When Cu0.56Ni0.44 (effective value in concentrated alloy) is measured, the interstitial migration energy is 0.48 eV.
When Pb (fcc, self-interstitial, for Pb) is measured, the interstitial migration energy is 0.01 eV.